Experimental results

Task: give the experimental result for Ga4Li5 (P-3m1, trigonal).
Answer: density 3.8 g/cm³